Measured properties

Researchers measured TiN (ceramic, 773 K) and found that its thermal conductivity is 27 W/(m K).
When Pt (fcc, 273 to 373 K) is measured, the thermal conductivity is 73 W/(m K).
When Be (polycrystal, grade I-70A, contains minor BeO) is measured, the thermal conductivity is 194 W/(m K).
Researchers measured ZrN (293 K) and found that its thermal conductivity is 19 W/(m K).